Tl6SI4's forbidden gap is about 2.04 eV. TlInTe2 is a semiconductor with a forbidden gap of 0.86 eV.